[measured] Zn2AsO4OH (P-1, at 589 nm, paradamite, middle principal value): refractive index = 1.8
[measured] Ag3AsS3 (at 589 nm, proustite, in the basal plane): refractive index = 3.1
[measured] MnWO4 (at 670.8 nm, greatest principal value): refractive index = 2.3
[measured] ZnS (infrared ATR material): refractive index = 2.3